Values from experiment

[measured] ErH2 (Fm-3m, fluorite type): unit cell = a = 5.123 Å
[measured] VSb(SeO3)4 (Pa-3): unit cell = a = 8.03 Å
[measured] La1.9Ba0.1CuO4 (tetragonal, nominal O4, 298 K): unit cell = a = 3.785 Å, c = 13.244 Å
[measured] TaBr4 (powder, orthorhombic cell, Z = 8): unit cell = a = 7.143 Å, b = 12.38 Å, c = 12.88 Å
[measured] InVO4 (CrVO4-type): unit cell = a = 5.738 Å, b = 8.492 Å, c = 6.582 Å
[measured] Sn (gray tin): unit cell = a = 6.49 Å
[measured] Al2.4Si0.6O4.8 (mullite (2:1)): unit cell = a = 7.57 Å, b = 7.68 Å
[measured] LiMnO4(H2O)3 (P63mc, LiClO4.3H2O type): unit cell = a = 7.78 Å, c = 5.39 Å
[measured] Mg2SnS4 (orthorhombic): unit cell = b = 7.52 Å
[measured] Cu0.5Fe1.5SnS4 (cubic): unit cell = a = 10.33 Å
[measured] Cu3PS4: unit cell = b = 6.319 Å
[measured] O2 (γ, cubic, 48 K): unit cell = a = 6.84 Å
[measured] Nd1.32Ce0.27Sr0.41CuO3.93: unit cell = a = 3.856 Å, c = 12.484 Å
[measured] CuTe2I (CuTe2Cl type): unit cell = a = 8.672 Å, b = 4.881 Å, c = 16.493 Å
[measured] Zr7Ni10 (orthorhombic): unit cell = a = 12.381 Å, b = 9.185 Å, c = 9.221 Å
[measured] Zr4Al3 (hexagonal): unit cell = a = 5.433 Å, c = 5.39 Å
[measured] ScH3 (hcp): unit cell = a = 3.39 Å, c = 6.1 Å
[measured] PtS (P42/mmc, cooperite): unit cell = a = 3.47 Å, c = 6.12 Å
[measured] Cu2GeSe3 (I-42d, chalcopyrite): unit cell = a = 5.58 Å, c = 10.96 Å
[measured] NaGaGe3Se8 (monoclinic, 153 K): unit cell = a = 7.233 Å, b = 11.889 Å, c = 17.55 Å
[measured] Ni50Mn25Ga25 (14M martensite): unit cell = a = 4.215 Å, b = 29.302 Å, c = 5.557 Å
[measured] Fe4B4Y (tetragonal): unit cell = a = 7.05 Å, c = 23 Å
[measured] Sr2TiO4 (powder, tetragonal layered perovskite, reference powder diffraction card): unit cell = a = 3.886 Å, c = 12.592 Å
[measured] GeS (orthorhombic): unit cell = a = 4.299 Å, b = 10.44 Å, c = 3.647 Å